Laboratory data

- Si (crystalline): band gap (lab-measured) 1.1 eV
- Cu2O (cubic): band gap (lab-measured) 2.2 eV
- WS2 (layered hexagonal, indirect, bulk): band gap (lab-measured) 1.4 eV
- InSb (extrapolated to 0 K, 0 K): band gap (lab-measured) 0.2 eV
- GaTe (monoclinic, 0 K): band gap (lab-measured) 1.8 eV
- CdGeAs2 (chalcopyrite, p-type, light polarized parallel to c-axis, photoresponse onset, 10 K): band gap (lab-measured) 0.6 eV
- HfO2: band gap (lab-measured) 5.7 eV
- CuInSe2 (film, solar cell absorber layer, 298 K): band gap (lab-measured) 1.0 eV
- PbS (Fm-3m, galena, rocksalt, approximate value): band gap (lab-measured) 0.4 eV
- HgO (300 K): band gap (lab-measured) 2.2 eV
- GaP (indirect, valence band to X valley, photocurrent spectroscopy, 300 K): band gap (lab-measured) 2.3 eV
- Si (Fd-3m, diamond, 300 K): band gap (lab-measured) 1.1 eV